- Tl2Ba2Ca3Cu4O12 (I4/mmm, tetragonal): unit cell (lab-measured) c = 42.07 Å
- NbC0.73 (Fm-3m, B1, 300 K): unit cell (lab-measured) a = 4.442 Å
- Cu7Te5 (P4/nmm, rickardite): unit cell (lab-measured) a = 3.98 Å, c = 6.12 Å
- Pb9Sb8S21 (semseyite, monoclinic): unit cell (lab-measured) a = 13.627 Å